Experimental results

SiO2 (amorphous, film, thermal oxide, density 2.05) | experimental | breakdown field 4.9 MV/cm